Laboratory data

- GaN (P63mc, wurtzite, along a): linear thermal expansion coefficient (measured) 5.6 10⁻⁶/K
- CdTe (300 K): linear thermal expansion coefficient (measured) 5.5 10⁻⁶/K
- Tl (100 K): linear thermal expansion coefficient (measured) 24 10⁻⁶/K
- GaP (298 K): linear thermal expansion coefficient (measured) 4.7 10⁻⁶/K
- ZnS (F-43m, zinc blende, 298 K): linear thermal expansion coefficient (measured) 6.6 10⁻⁶/K
- Mg (hcp, 294 K): linear thermal expansion coefficient (measured) 25.7 10⁻⁶/K
- Mg (hexagonal, along c, 298 K): linear thermal expansion coefficient (measured) 28 10⁻⁶/K
- Al (99.996% purity, 373 to 573 K): linear thermal expansion coefficient (measured) 25.45 10⁻⁶/K
- Sc2O3 (mean from room temperature to 1300 C, 298 to 1573 K): linear thermal expansion coefficient (measured) 9.4 10⁻⁶/K
- SiO2 (amorphous, fused silica, 423 K): linear thermal expansion coefficient (measured) 0.75 10⁻⁶/K
- UGaNi (P-62m, Fe2P type, high-temperature linear region, along c): linear thermal expansion coefficient (measured) 5.2 10⁻⁶/K
- BaLaCo2O6 (oxygen-deficient (O6-δ), 353 to 1173 K): linear thermal expansion coefficient (measured) 24.3 10⁻⁶/K